When PbSe (recalculated from 473-573 K data, 298.15 K) is measured, the standard entropy is 108.7 J/(mol K). When VOPO4 (298 K) is measured, the standard entropy is 125.1 J/(mol K). Researchers measured Cs (298 K) and found that its standard entropy is 82.8 J/(mol K). Researchers measured Sm2O3 (298 K) and found that its standard entropy is 152.82 J/(mol K). When Na2U2O7 (powder, 298.15 K) is measured, the standard entropy is 275.9 J/(mol K). Researchers measured NH4HCO3 (298 K) and found that its standard entropy is 121 J/(mol K). When BeAl2O4 (298.15 K) is measured, the standard entropy is 66.28 J/(mol K). When MoCl4 (hexagonal, 298 K) is measured, the standard entropy is 201 J/(mol K). When Tl2S (hexagonal, 298 K) is measured, the standard entropy is 159 J/(mol K). Researchers measured NaBr (Fm-3m, B1, 298 K) and found that its standard entropy is 86.82 J/(mol K). When Zn3P2 (tetragonal, 298 K) is measured, the standard entropy is 150.6 J/(mol K). When In2S3 (298 K) is measured, the standard entropy is 164 J/(mol K). Researchers measured SeO2 (P42/mbc, tetragonal, 298.15 K) and found that its standard entropy is 66.7 J/(mol K). When VO1.30 (298 K) is measured, the standard entropy is 41.95 J/(mol K). Researchers measured NaCl (Fm-3m, halite, 298.15 K) and found that its standard entropy is 72.14 J/(mol K). Researchers measured CuSO4(H2O)3 (298 K) and found that its standard entropy is 225.1 J/(mol K). When B (rhombohedral, 298.15 K) is measured, the standard entropy is 5.9 J/(mol K). Researchers measured Pr2O3 (hexagonal, 298 K) and found that its standard entropy is 155.6 J/(mol K). When Cu2O (Cu2O type, 298 K) is measured, the standard entropy is 93.09 J/(mol K). When CaSO4 (298 K) is measured, the standard entropy is 106 J/(mol K). Researchers measured SrO and found that its standard entropy is 56 J/(mol K). Researchers measured P (red, 298 K) and found that its standard entropy is 23 J/(mol K). When Ba(BrO3)2(H2O) (298.15 K) is measured, the standard entropy is 288 J/(mol K). When GaP (cubic, 298 K) is measured, the standard entropy is 52.3 J/(mol K). When Na2Si2O5 (298 K) is measured, the standard entropy is 165 J/(mol K). Researchers measured As (gray, 298.15 K) and found that its standard entropy is 35 J/(mol K). Researchers measured BaTiO3 (tetragonal) and found that its standard entropy is 108 J/(mol K). When Cs2CrO4 (298 K) is measured, the standard entropy is 228.6 J/(mol K). Researchers measured Fe2O3(H2O) (goethite, 298 K) and found that its standard entropy is 118.8 J/(mol K). When SiO2 (α-cristobalite, 298 K) is measured, the standard entropy is 43.4 J/(mol K). Researchers measured Eu(OH)3 (298 K) and found that its standard entropy is 119.9 J/(mol K). When CeO2 (cerianite, 298.15 K) is measured, the standard entropy is 62.3 J/(mol K).